- FeO(OH) (akaganeite, one of three components, for Fe, 4.2 K): hyperfine field (experimental) 47.3 T
- Fe2O3 (R-3c, powder, hematite, for Fe, 77 K): hyperfine field (experimental) 53 T
- Ti0.85Fe0.15O2 (P42/mnm, polycrystal, rutile, sextet 2 of three, for Fe, 4.3 K): hyperfine field (experimental) 43.1 T
- GdCo2 (dilute Ta impurity probe on Gd site, for Ta): hyperfine field (experimental) 19.7 T
- Cd2Os2O7 (Fd-3m, powder, pyrochlore, 189Os, single Os site, preliminary fit, for Os, 20 K): hyperfine field (experimental) 28.8 T
- Fe2(PO4)O (α, Fe(III) site, for Fe, 100 K): hyperfine field (experimental) 48.3 T
- KNpO2CO3 (for Np, 4.2 K): hyperfine field (experimental) 640 T
- K2FeO4 (below 3.6 K, for Fe): hyperfine field (experimental) 14 T
- GdPt2 (for Gd): hyperfine field (experimental) 17 T
- Fe0.6Ni0.4 (Fm-3m, fcc, for Fe, 300 K): hyperfine field (experimental) 30 T
- FeO(OH) (feroxyhite, second of two sextets, for Fe, 4.2 K): hyperfine field (experimental) 53 T
- Fe92Sc8 (amorphous, average of field distribution, for Fe, 4.2 K): hyperfine field (experimental) 22.9 T